Laboratory data

formula, source, refractive index
"Pt (at 665 nm, bulk)", lab-measured, 2.3
"Al2O3 (at 405 nm, in the basal plane, 293 K)", lab-measured, 1.8
"CaNd2(UO2)(CO3)4(OH)2(H2O)6 (at 589 nm, shabaite-(Nd), middle principal value)", lab-measured, 1.6
"Na5P3O10 (at 589 nm, α, least principal value)", lab-measured, 1.5
"CsI (at 405 nm, 297 K)", lab-measured, 1.8
"ZnS (polycrystal, infrared, near transmission peak)", lab-measured, 2.2
"Se (at 3390 nm, γ, hexagonal, in the basal plane, 296 K)", lab-measured, 2.6
Ba2NaNb5O15 (along c), lab-measured, 2.2